Laboratory data

composition & method & extinction coefficient \\
\hline
Cu (at 405 nm, bulk copper) & experiment & 2.289 \\
Zn (at 265 nm, along c) & experiment & 1.6357 \\
Ni (at 589 nm) & experiment & 3.42 \\
Ag (film, at 546.1 nm, sputtered) & experiment & 3.14 \\